Bandgap
- magnesium silicon phosphide (MgSiP2): 2.03 eV
- K3Ta3Si2O13: 4.1 eV
- Co2MnSi: 0 eV
- LaPt2Si2: 0 eV